Experimental results

composition & method & Debye temperature [K] \\
\hline
Al68.7Pd21.7Mn9.6 (icosahedral quasicrystal, elastic) & experiment & 481 \\
Bi (non-cubic crystal, approximate average value, calorimetric) & experiment & 100 \\
Sn (I41/amd, white, Debye fit where heat capacity is half the Dulong-Petit value, calorimetric) & experiment & 170 \\
PbTe (cubic) & experiment & 125 \\
Pt (from specific heat at very low temperatures, calorimetric) & experiment & 221 \\
Au (from specific heat at very low temperatures, calorimetric) & experiment & 164 \\
Ti & experiment & 355 \\
Bi6Cu2Se3.4Br0.6O6 (polycrystal, elastic) & experiment & 205 \\
Pb (Debye fit near T/theta = 0.3, calorimetric) & experiment & 85 \\
Se (for T near half the Debye temperature, calorimetric) & experiment & 150 \\
TiO2 (tetragonal) & experiment & 760 \\
KMnF3 (Pm-3m, cubic perovskite, from room-temperature elastic constants, Hill average, elastic, 298 K) & experiment & 409 \\
ThO2 (polycrystal, theta_D, listed separately from overall characteristic temperature, diffraction) & experiment & 245 \\
GdMnO3 (Pnma, orthorhombic, 300 K) & experiment & 474 \\
ZnSb (orthorhombic, 80 K) & experiment & 225 \\
LiF (from liquid-helium-range heat capacity, calorimetric) & experiment & 732 \\